Experimental results

In the laboratory, SiO2 (α-quartz, 298 K) shows a heat capacity of 44.43 J/(mol K).
According to lab measurements, BaO (300 K) has a heat capacity of 48.2 J/(mol K).
In the laboratory, GeO2 (tetragonal, 298 K) shows a heat capacity of 50.166 J/(mol K).
According to lab measurements, Fe (α, bcc) has a heat capacity of 26 J/(mol K).
In the laboratory, KCl (298.15 K) shows a heat capacity of 51.287 J/(mol K).
According to lab measurements, Al (mean over 0-100 C, 273 to 373 K) has a heat capacity of 24.29 J/(mol K).
According to lab measurements, Sn (polycrystal, 99.8% minimum purity) has a heat capacity of 26.8 J/(mol K).
According to lab measurements, CdTe (300 K) has a heat capacity of 50.4 J/(mol K).
In the laboratory, Al2O3 (alpha, 293 K) shows a heat capacity of 83.5 J/(mol K).
According to lab measurements, GaAs (F-43m, zincblende, 300 K) has a heat capacity of 46.2 J/(mol K).
In the laboratory, FeS (P-62c, troilite, 298 K) shows a heat capacity of 50.54 J/(mol K).
According to lab measurements, Tb (hexagonal, 273 K) has a heat capacity of 27.3 J/(mol K).